formula	unit cell (lab-measured)
Mg0.1Ni0.3Zn0.6Fe2O4 (Fd-3m, film, spinel, phase in composite film on Si (100))	a = 8.405 Å
Si (diamond cubic, 300 K)	a = 5.431 Å
Na2FeAlF7 (orthorhombic weberite type, 298 K)	a = 7.21 Å, b = 10.2 Å, c = 7.23 Å
UOs2 (Fd-3m, MgCu2 type)	a = 7.509 Å